Values from experiment

Experiments find that CrCl3 has a Curie-Weiss temperature of 32.5 K. Experiments find that FeCl2(H2O)2 (along alpha axis (in ac plane, 32° from c)) has a Curie-Weiss temperature of 12 K. Experiment gives EuTe (Fm-3m, NaCl type) a Curie-Weiss temperature of -6 K. Experiment gives NdB6 (fit 80-300 K) a Curie-Weiss temperature of -42 K. Experiments find that Au0.943Mn0.057 (annealed spin-glass alloy, Curie-Weiss fit between T0 and 2T0) has a Curie-Weiss temperature of 7 K. Experiment gives Sr6.1Ca3.3Bi0.1Y0.3Cu16.4O29 (Curie-Weiss term of unpaired chain Cu spins, fitted with constant and dimer terms, along b) a Curie-Weiss temperature of -3.5 K. Experiment gives NiMnF6 (R-3, LiSbF6 type) a Curie-Weiss temperature of 44 K. Experiments find that Fe0.05NbSe2 (powder, 2H) has a Curie-Weiss temperature of -7 K. Experiments find that GdAs has a Curie-Weiss temperature of -12 K. Experiment gives EuRu4Sb12 (polycrystal, filled skutterudite) a Curie-Weiss temperature of 6.1 K. Experiment gives Na4Ir3O8 (printed as magnitude, antiferromagnetic coupling) a Curie-Weiss temperature of -650 K. Experiments find that Er2Ti2O7 (Fd-3m, pyrochlore) has a Curie-Weiss temperature of -22 K. Experiment gives CeSi (Pnma, FeB type) a Curie-Weiss temperature of -7 K. Experiment gives MnTe2 (Pa-3, pyrite) a Curie-Weiss temperature of -530 K. Experiment gives GdP (Fm-3m, NaCl type) a Curie-Weiss temperature of 2 K. Experiments find that Ag3Co2SbO6 (delafossite type, approximate, high-temperature Curie-Weiss fit) has a Curie-Weiss temperature of -10 K.